According to lab measurements, KCrO3Cl (P21/c, powder, for Cr-Cl) has a bond length of 2.16 Å.